In the laboratory, MoB (ceramic, tetragonal) shows a Vickers hardness of 1570 kgf/mm². According to lab measurements, NaClO3 (75 g load) has a Vickers hardness of 117 kgf/mm².